Experimental results

compound & method & unit cell \\
\hline
Ni2MnGa (Fm-3m, L21, 293 K) & experiment & a = 5.827 Å \\
Tl3Co(NO2)6 (J2_1 or related cubic structure) & experiment & a = 10.74 Å \\
Li3P (hP8) & experiment & a = 4.27 Å \\
XeF2 (I4/mmm, tetragonal I4/mmm) & experiment & a = 4.315 Å, c = 6.99 Å \\
Nb2SC0.4 (211 MAX phase) & experiment & a = 3.27 Å, c = 11.4 Å \\
Y0.6Tm2.4Ga5O12 (Ia-3d, garnet) & experiment & a = 12.232 Å \\
CaTiO3 (perovskite, orthorhombic, Pnma setting, 298 K) & experiment & a = 5.441 Å, b = 7.644 Å, c = 5.381 Å \\
BaB2O4 (β) & experiment & a = 12.547 Å \\
BaHgO2 (P6322) & experiment & a = 6.904 Å, c = 11.97 Å \\
PtS2 (hP3) & experiment & a = 3.55 Å \\
WBe22 (Fd-3m, ReBe22 type) & experiment & a = 11.631 Å \\
Cl2 (orthorhombic, 113 K) & experiment & a = 6.29 Å, b = 4.5 Å, c = 8.21 Å \\
Ga4SnSe7 (monoclinic) & experiment & a = 7.577 Å, b = 6.666 Å, c = 13.023 Å \\
TaFeTe4 (α, 85 K) & experiment & a = 12.42 Å, b = 3.635 Å, c = 13.944 Å \\
Mn2As (P-62m, Fe2P type) & experiment & a = 6.363 Å, c = 3.678 Å \\
Ca5(AsO4)3F (P63/m, apatite) & experiment & a = 9.7 Å, c = 6.95 Å \\
La0.952Mn0.952O3 (R-3c, rhombohedral perovskite, 300 K) & experiment & a = 5.481 Å, c = 13.261 Å \\
Sr(Fe0.67Re0.33)O3 (Fm-3m, (NH4)3FeF6 structure, ordered perovskite) & experiment & a = 7.89 Å \\
Lu2CaMg2Si3O12 (Ia-3d, garnet) & experiment & a = 11.975 Å \\
Sr3Er2Ge3O12 (Ia-3d, garnet) & experiment & a = 13.065 Å \\
Fe0.8Al0.2 (powder, bcc, mechanically alloyed, nanocrystalline, approximate value for all compositions, 298 K) & experiment & a = 2.91 Å \\
TbScO3 (orthorhombic perovskite, Pbnm setting) & experiment & a = 5.465 Å, b = 5.729 Å, c = 7.917 Å \\
KBF4 (F-43m, cubic, high-temperature phase, above 278 C) & experiment & a = 7.26 Å \\
YVO4 (I41/amd, zircon type) & experiment & a = 7.144 Å \\
KH2PO4 (I-42d, tetragonal, face-centred cell F-4d2, 8 formula units, 295 K) & experiment & a = 10.534 Å \\
Gd2SnS5 (orthorhombic, alternative setting, a and b interchanged) & experiment & a = 11.16 Å, b = 7.75 Å, c = 3.88 Å \\
LaNi4B (superstructure, a = 6a0, 298 K) & experiment & a = 30.71 Å, c = 6.995 Å \\
CoSi (cubic) & experiment & a = 4.43 Å \\
ZnSe (cubic) & experiment & a = 5.667 Å \\
Zn4(OH)2(CO3)3(H2O)4 (hexagonal) & experiment & a = 13.32 Å, c = 7.537 Å \\
Ca2Al2SiO7 (P-421m, gehlenite) & experiment & a = 7.7 Å, c = 5.11 Å \\
Na0.42Bi0.42Ca0.16Ti0.84Hf0.16O3 (P4bm, ceramic, tetragonal perovskite P4bm, nominal composition, coexisting with R3c phase, 298 K) & experiment & a = 5.507 Å, c = 3.895 Å \\